formula	core-level binding energy (experimental) [eV]
Te (N4,5 (4d), for Te)	40
ZnO (3p1/2, for Zn)	91
BaO (3d5/2, C 1s set at 284.9 eV, for Ba)	778.7
ZrO2 (3d5/2, oxide grown on metal, for Zr)	182.4